Values from experiment

| formula | unit cell, experimental |
|---|---|
| CsGe (cubic) | a = 13.67 Å |
| UBe13 (powder, arc cast, 298 K) | a = 10.254 Å |
| CeO2 (Fm-3m, fluorite) | a = 5.402 Å |
| Rb2MnI2Cl2 (I4/mmm, K2NiF4 type) | a = 5.162 Å, c = 17.84 Å |
| K2Al3Li2AlSi7O20(OH)4 (lepidolite, 2M2 mica, monoclinic) | c = 20 Å |
| Bi46Fe2O72 (I23) | a = 10.19 Å |
| Sr10(P0.70Mn0.30O4)6F2 (P63/m, apatite) | a = 9.746 Å, c = 7.308 Å |
| PtO2 (α, hexagonal) | a = 3.08 Å, c = 4.19 Å |
| Tl (P63/mmc, hcp, 298 K) | a = 3.45 Å, c = 5.51 Å |
| Cu0.545Pd0.455 (Pm-3m, CsCl (B2) type, ordered) | a = 2.973 Å |
| CuGaTe2 (I-42d, chalcopyrite) | a = 5.99 Å |
| Na3UF7 (I4/mmm, tetragonal) | a = 5.448 Å, c = 10.896 Å |